Table 5. Band gap of some solids
Material	E_g (eV)
LuRhO3	2.2
LuAu	0
LiLu(MoO4)2	3.58
Lu2S3	3.18